| formula | heat capacity [J/(mol K)], measured |
|---|---|
| ZnSe (polycrystal, 298 K) | 48 |
| Ni3S4 (298 K) | 164.8 |
| P (yellow, 298.15 K) | 23.8 |
| MgAl2O4 (300 K) | 116 |
| Li2TiO3 (298 K) | 111 |
| V (Im-3m, A2, 273 to 373 K) | 25.4 |
| CaCO3 (Pnma, aragonite, mean over 16-45 C, 289 to 318 K) | 85 |
| VCl3 (298 K) | 93.17 |
| CaAl2Si2O8 (anorthite, mean over range, 273 to 373 K) | 231 |
| PbS (Fm-3m, galena, 282 K) | 50.2 |
| Tl | 28.25 |
| Bi (mean over 0-100 C, 273 to 373 K) | 26.5 |
| As4O6 (cubic, 298 K) | 203.9 |
| CaAl2O4 (298 K) | 120.6 |
| NbC0.83 (ordered carbon vacancies, 300 K) | 34.49 |
| Tc (298.15 K) | 25 |
| As2O3 (arsenolite, 298 K) | 95.65 |
| SnCl2 (298 K) | 79.3 |
| Mn3O4 (I41/amd, hausmannite, 298 K) | 139.42 |
| CsI (298 K) | 52.777 |
| Na3PO4 (298 K) | 150 |
| Be (298 K) | 17.85 |
| Cd (P63/mmc, close-packed hexagonal, 293 K) | 25.9 |
| FeSO4 (298 K) | 100.5 |